As measured, Sb2Te3 (film, 250 nm thick MBE film, no Te nanoparticles, 298 K) is found to have a thermal conductivity of 0.42 W/(m K).
As measured, Zn (373 K) is found to have a thermal conductivity of 117 W/(m K).
As measured, Er (polycrystal, 273.2 K) is found to have a thermal conductivity of 15 W/(m K).
As measured, Sb (from fitted correlation, 200 K) is found to have a thermal conductivity of 29.114 W/(m K).
As measured, Mo (10 K) is found to have a thermal conductivity of 146.3 W/(m K).
SiC (300 K) was studied experimentally, and its thermal conductivity equals 88 W/(m K).
Cu0.53Ni0.47 (100 K) was studied experimentally, and its thermal conductivity equals 17 W/(m K).
Ba8Ga16Si30 (type I clathrate, lattice part, 298 K) was studied experimentally, and its thermal conductivity equals 1.2 W/(m K).
Nb (normal state, RRR = 10, 50 K) was studied experimentally, and its thermal conductivity equals 46 W/(m K).
Te (trigonal, in the basal plane, 373 K) was studied experimentally, and its thermal conductivity equals 1.73 W/(m K).
W (bcc, 293 K) was studied experimentally, and its thermal conductivity equals 155 W/(m K).
As measured, Fe3Si (293 K) is found to have a thermal conductivity of 16.9 W/(m K).
Sb (373 K) was studied experimentally, and its thermal conductivity equals 22 W/(m K).
As measured, UO2 (approximate value, 1000 K) is found to have a thermal conductivity of 4.5 W/(m K).
K2Bi8Se13 (β, n-type, 295 K) was studied experimentally, and its thermal conductivity equals 1 W/(m K).
As measured, TiO2 (tetragonal, 1273 K) is found to have a thermal conductivity of 3.98 W/(m K).
As measured, Al2O3 (298 K) is found to have a thermal conductivity of 33 W/(m K).
As measured, Co (1500 K) is found to have a thermal conductivity of 42.6 W/(m K).
Al2O3 was studied experimentally, and its thermal conductivity equals 34 W/(m K).
NaCl (polycrystal, rock salt, natural mineral, pressed at 8000 atm, 83 K) was studied experimentally, and its thermal conductivity equals 18 W/(m K).
As measured, Tl5Te3 (In5Bi3 type, total, 320 K) is found to have a thermal conductivity of 2.3 W/(m K).
ZnSe (Cr-doped laser crystal, 298 K) was studied experimentally, and its thermal conductivity equals 18 W/(m K).
SiO2 (amorphous, vitreous silica, 80 K) was studied experimentally, and its thermal conductivity equals 0.5 W/(m K).
Fe was studied experimentally, and its thermal conductivity equals 75.5 W/(m K).